## Tl1.1Ca1.8Ba2Cu3.0O9.7 (Tl1223, primitive tetragonal)
Experimental results
superconducting temperature: 110 K

## Nb (bcc)
Experimental results
superconducting temperature: 9.09 K

## RuW (P63/mmc, A3)
Experimental results
superconducting temperature: 7.5 K

## Zr0.70Rh0.30 (amorphous, as-prepared, not annealed)
Experimental results
superconducting temperature: 4.4 K

## Nb3Sn (film)
Experimental results
superconducting temperature: 17.9 K

## YBa2Cu3O7 (Y123, orthorhombic, maximum Tc of the compound)
Experimental results
superconducting temperature: 92 K

## Sn0.97Te (approximate value)
Experimental results
superconducting temperature: 0.2 K

## Cd
Experimental results
superconducting temperature: 0.56 K

## TlBa2CaCu2O7 (polycrystal)
Experimental results
superconducting temperature: 105 K

## Nb54V10Ti21Mo9Re6 (bcc)
Experimental results
superconducting temperature: 3.8 K

## CHf0.3Mo0.7
Experimental results
superconducting temperature: 5.5 K

## Nb0.16Ta0.84 (Im-3m, A2)
Experimental results
superconducting temperature: 4.85 K

## OsV3 (Pm-3n, Cr3Si type)
Experimental results
superconducting temperature: 5.15 K

## Ba2YbCu3O7 (one rounded value for the whole rare-earth series)
Experimental results
superconducting temperature: 90 K

## La1.85Sr0.15CuO4 (ceramic, approximate, midpoint of transition, width about 2 K)
Experimental results
superconducting temperature: 42 K

## In (face-centered tetragonal)
Experimental results
superconducting temperature: 3.41 K